Laboratory data

Cu (film, at 200 nm, evaporated copper) by measurement -> extinction coefficient 1.51
Cu2O (film, at 632.8 nm, electrochemically grown oxide about 14 A thick on Cu, in pH 12 KOH; wavelength not reported, assumed) by measurement -> extinction coefficient 0.1
Cr (at 10600 nm) by measurement -> extinction coefficient 22.8
Ag (at 10000 nm) by measurement -> extinction coefficient 60.7
Re (at 589 nm, bulk) by measurement -> extinction coefficient 3.55
Ni (at 10600 nm, 298 K) by measurement -> extinction coefficient 39.2
Cu2ZnSnS4 (at 400 nm, 300 K) by measurement -> extinction coefficient 0.594
Al (at 532 nm, 298 K) by measurement -> extinction coefficient 6.48
Sb (at 589 nm) by measurement -> extinction coefficient 5.01
Ir (at 589 nm) by measurement -> extinction coefficient 4.9
Ag (film, at 2000 nm, thick annealed film) by measurement -> extinction coefficient 14.4
Gd (at 633 nm) by measurement -> extinction coefficient 3.12
Au (at 10000 nm) by measurement -> extinction coefficient 53.4
WSe2 (monolayer, at 633 nm) by measurement -> extinction coefficient 0.4332
TiO2 (I41/amd, film, at 266 nm, anatase, reactive sputter deposited, 298 K) by measurement -> extinction coefficient 1.5
PbS (at 79.48 nm) by measurement -> extinction coefficient 0.412